Experimental results

Experiment gives GaAs (donor doping 1e16 cm-3) an electron mobility of 6500 cm²/(V s). Experiment gives Si (intrinsic (lattice) mobility, drift, 298 K) an electron mobility of 1500 cm²/(V s). Experiments find that Si (pure material, 300 K) has an electron mobility of 1500 cm²/(V s). Experiment gives InSb (highest value obtained, drift, 300 K) an electron mobility of 77000 cm²/(V s). Experiment gives Si (300 K) an electron mobility of 1300 cm²/(V s). Experiments find that GaAs (undoped semi-insulating, n-type, Hall, 300 K) has an electron mobility of 5950 cm²/(V s). Experiment gives InP (1.2e+08 carriers per cm³, undoped, annealed, semi-insulating, Fe-contaminated, Hall) an electron mobility of 4020 cm²/(V s). Experiments find that C has an electron mobility of 2400 cm²/(V s). Experiments find that Ga0.32In0.68As (6.2e+16 carriers per cm³, 300 K) has an electron mobility of 12300 cm²/(V s). Experiment gives GaAs (maximum mobility) an electron mobility of 8000 cm²/(V s). Experiments find that HgI2 (tetragonal, 300 K) has an electron mobility of 100 cm²/(V s). Experiments find that SiC (P63mc, 4H, intrinsic or unintentionally doped, 300 K) has an electron mobility of 900 cm²/(V s).